formula	linear thermal expansion coefficient (experimental) [10⁻⁶/K]
Ce (γ, along a, 298 K)	6.3
Cu	16.98
CsBr (300 K)	47
Nb2C (285 to 463 K)	7
BeO (1073 K)	8.4
BaZr0.95Y0.05O3 (perovskite, oxygen-deficient (O3-delta), dry Ar, 303 to 1273 K)	8.62
Cu (oxygen-free copper)	17.5
BeO (ceramic, nominally 99.5% pure, 298 to 1073 K)	8.5
GaN (hexagonal)	3.5
Al2O3 (R-3c, corundum, along c, 298 K)	5.78
TaC (cubic)	6.3
Sn (polycrystal, 99.8% minimum purity, 273 to 373 K)	23.4